Experimental results

Task: give the experimental result for NaI (Tl-activated).
Answer: melting point 650 °C

Q: What melting point has been measured for La2S3?
A: 2110 °C.

Q: What melting point has been measured for RbClO4?
A: 597 °C.

Task: give the experimental result for Nb3Al.
Answer: melting point 2060 °C